Measured properties

Q: What refractive index has been measured for PbCl2 (293 K)?
A: 2.217.

Task: give the experimental result for NaAl(SO4)2(H2O)12 (at 656 nm, alum, relative to air, 290 to 301 K).
Answer: refractive index 1.4365